Values from experiment

- CsNiF3 (CsNiF3-II, to CsNiF3-III, at elevated temperature): transition pressure (measured) 50 kbar
- TiO2 (P42/mnm, rutile, to TiO2 (II), PbO2 structure): transition pressure (measured) 60 kbar
- Mg2SiO4 (olivine, to orthorhombic beta phase, approximate, quenched runs, 1273 K): transition pressure (measured) 120 kbar
- ZnS (pressure calibration fixed point, 298 K): transition pressure (measured) 150 kbar
- RbCl (Fm-3m, rock salt, to CsCl structure, 298 K): transition pressure (measured) 5.7 kbar
- GaAs (pressure calibration fixed point, 298 K): transition pressure (measured) 180 kbar
- Al2SiO5 (sillimanite, to kyanite, 1773 K): transition pressure (measured) 23.9 kbar
- SmS (to mixed-valence state): transition pressure (measured) 6.5 kbar
- CdS (P63mc, wurtzite, to NaCl structure): transition pressure (measured) 25 kbar
- Bi (first of two successive transitions, 298 K): transition pressure (measured) 25.4 kbar
- Al2SiO5 (kyanite, decomposes to corundum + stishovite): transition pressure (measured) 160 kbar
- LiClO4: transition pressure (measured) 16.1 kbar
- Si (simple hexagonal, to hcp structure): transition pressure (measured) 400 kbar
- Mg2SiO4 (Pnma, olivine, to modified spinel (beta), 1273 K): transition pressure (measured) 137 kbar
- TeO2 (P41212, paratellurite, to orthorhombic P212121, second-order, approximate value, 295 K): transition pressure (measured) 9 kbar
- Ce (isostructural transition with large volume decrease, approximate): transition pressure (measured) 6 kbar
- SmS (approximate, from Sm2+ phase to contracted mixed-valence phase): transition pressure (measured) 6 kbar
- H2O (ice VI, to ice VII, at triple point with liquid, 354.75 K): transition pressure (measured) 22 kbar
- CdS (P63mc, wurtzite, to rocksalt): transition pressure (measured) 17.4 kbar
- As (amorphous, to crystalline state, 298 K): transition pressure (measured) 18 kbar
- P (rhombohedral black (A7), to cubic black phosphorus): transition pressure (measured) 111 kbar
- BaTiO3 (tetragonal, to cubic, approximate, 298 K): transition pressure (measured) 20 kbar
- K2Cr2O7 (I, triclinic, to III, 373 K): transition pressure (measured) 33 kbar
- Dy (P63/mmc, hcp, to Sm-type structure): transition pressure (measured) 75 kbar